Yb2Ni12P7 is a metallic conductor, and has no bandgap.

Neon (Ne) has a 21.58 eV bandgap.